Laboratory data

composition, source, resistivity [μΩ cm]
Al (395 K), experimental, 3.8